[experimental] NaBr (80 K): thermal conductivity = 13 W/(m K)